When C3N4 (cubic (c-C3N4), primitive, recovered to ambient from 21 GPa and 1800 K) is measured, the unit cell is a = 3.878 Å.
When YInO3 (P63cm, hexagonal YMnO3 type) is measured, the unit cell is a = 6.26 Å, c = 12.249 Å.
When Cr2Al (tetragonal) is measured, the unit cell is a = 3.004 Å, c = 8.637 Å.
Researchers measured Bi2CaNaNb3O12 and found that its unit cell is a = 5.447 Å, b = 5.477 Å, c = 32.722 Å.
Researchers measured LaAlO3 (cubic) and found that its unit cell is a = 3.807 Å.
When MgFe(OH)(SO4)2(H2O)7 (botryogen) is measured, the unit cell is a = 10.526 Å, b = 17.872 Å, c = 7.136 Å.
Researchers measured ZrMo2 (Fd-3m, polycrystal, C15 Laves) and found that its unit cell is a = 7.589 Å.
Researchers measured Tb3Ni13B2 (P6/mmm, 298 K) and found that its unit cell is a = 4.954 Å.
Researchers measured P4S3 (orthorhombic, axis setting with a < b) and found that its unit cell is a = 9.61 Å, b = 10.59 Å.
When Cr11Ge19 (P-4n2, Mn11Si19 type) is measured, the unit cell is a = 5.8 Å, c = 52.34 Å.
When CoSn2 (I4/mcm, CuAl2 type) is measured, the unit cell is a = 6.36 Å, c = 5.45 Å.
Researchers measured Ti5Si3 (P63/mcm, D8_8) and found that its unit cell is a = 7.461 Å, c = 5.151 Å.
When SrRuO3 (GdFeO3 type orthorhombic perovskite) is measured, the unit cell is a = 5.532 Å, b = 5.572 Å, c = 7.85 Å.
Researchers measured Al9Fe2 (Al9Co2 type, metastable phase) and found that its unit cell is a = 8.69 Å, b = 6.35 Å, c = 6.32 Å.
Researchers measured K2CrF6 (hexagonal) and found that its unit cell is a = 5.69 Å, c = 9.34 Å.
When Ag75Au10Sb15 (powder, Cu3Ti type) is measured, the unit cell is a = 2.939 Å, b = 5.09 Å, c = 4.746 Å.
When GdCo4Al is measured, the unit cell is a = 5.01 Å, c = 4.04 Å.
When CaCO3 (powder, vaterite, precipitated at 25 C, no additive) is measured, the unit cell is a = 4.124 Å, c = 8.476 Å.
When FeSbS (gudmundite) is measured, the unit cell is a = 10.02 Å, b = 5.94 Å, c = 6.74 Å.
Researchers measured Sr4CuMn2O9 (modulated BaNiO3-related, modulated structure with two c-axis subcell repeats) and found that its unit cell is a = 9.602 Å.
When Pb7O4(SeO4)2(TeO3) (triclinic) is measured, the unit cell is a = 7.319 Å, b = 10.37 Å, c = 11.632 Å.
When Zn0.75Cd0.25B4O7 (powder) is measured, the unit cell is a = 13.891 Å, b = 8.102 Å, c = 8.637 Å.
When Be (hcp) is measured, the unit cell is a = 2.286 Å, c = 3.584 Å.
When CaZrSi3O9(H2O)2 (calcium catapleiite) is measured, the unit cell is a = 7.4 Å, c = 10.07 Å.